Mg (P63/mmc, hcp) was studied experimentally, and its resistivity equals 4.6 μΩ cm.
Be (P63/mmc, polycrystal, hcp α, 99.9% pure, 300 K) was studied experimentally, and its resistivity equals 3.76 μΩ cm.
As measured, Cu0.575Mn0.425 (298 K) is found to have a resistivity of 118 μΩ cm.
As measured, Zn (P63/mmc, hcp, along a, 293 K) is found to have a resistivity of 5.89 μΩ cm.
As measured, Cu (conductivity, 293 K) is found to have a resistivity of 1.69 μΩ cm.
As measured, K (bulk, 293 K) is found to have a resistivity of 7.3 μΩ cm.
As measured, NbB2 (probably sintered sample, 298 K) is found to have a resistivity of 12 μΩ cm.
Cu0.540Ni0.460 (thermocouple alloy, 56% Cu 44% Ni by weight, 293 K) was studied experimentally, and its resistivity equals 47 μΩ cm.